According to lab measurements, Si (350 K) has a thermal conductivity of 119 W/(m K).